Experimental results

NdCo12B6 by measurement -> magnetic order ferromagnetic
Na3Co2SbO6 (C2/m) by measurement -> magnetic order antiferromagnetic
YFeO3 (orthorhombic, canted) by measurement -> magnetic order antiferromagnetic
MnAs (hexagonal) by measurement -> magnetic order ferromagnetic
U0.97Th0.03Be13 (sets in below the superconducting transition) by measurement -> magnetic order antiferromagnetic
TbVO3 (Pnma) by measurement -> magnetic order antiferromagnetic
BiCoO3 (P4mm, powder, tetragonal perovskite, C-type, moments along c) by measurement -> magnetic order antiferromagnetic
BaNi2(PO4)2 (R-3, collinear, moments in ab plane) by measurement -> magnetic order antiferromagnetic